Values from experiment

## V2O4 (298.15 K)
Measured results
heat capacity: 115 J/(mol K)

## Pd (99.5% purity, 273 to 373 K)
Measured results
heat capacity: 26 J/(mol K)

## MgF2 (P42/mnm, sellaite, 298 K)
Measured results
heat capacity: 62 J/(mol K)

## Co
Measured results
heat capacity: 25 J/(mol K)

## ZnS (CVD, 298 K)
Measured results
heat capacity: 46 J/(mol K)

## Mn3O4 (298 K)
Measured results
heat capacity: 139 J/(mol K)

## PuO2 (298 K)
Measured results
heat capacity: 71 J/(mol K)

## NdBr3 (298.15 K)
Measured results
heat capacity: 99 J/(mol K)

## AuSb2 (298 K)
Measured results
heat capacity: 80 J/(mol K)

## Al2O3 (ceramic, 99.7% purity)
Measured results
heat capacity: 80 J/(mol K)

## CdTe (cubic, 300 K)
Measured results
heat capacity: 49 J/(mol K)

## CdTe (cubic)
Measured results
heat capacity: 50 J/(mol K)

## ZrO2 (298 K)
Measured results
heat capacity: 56 J/(mol K)

## CoS2 (cattierite, 298 K)
Measured results
heat capacity: 68 J/(mol K)

## V (mean over range, 273 to 373 K)
Measured results
heat capacity: 24 J/(mol K)

## Pb (273 K)
Measured results
heat capacity: 26 J/(mol K)

## Dy (α, hexagonal)
Measured results
heat capacity: 28 J/(mol K)

## La (hcp, 298 K)
Measured results
heat capacity: 28 J/(mol K)

## Y (298 K)
Measured results
heat capacity: 25 J/(mol K)

## Ca3N2 (α, 298 K)
Measured results
heat capacity: 115 J/(mol K)

## IrO2 (298 K)
Measured results
heat capacity: 57 J/(mol K)

## Pu (at STP)
Measured results
heat capacity: 33 J/(mol K)

## NaCN (298 K)
Measured results
heat capacity: 69 J/(mol K)

## GeTe
Measured results
heat capacity: 52 J/(mol K)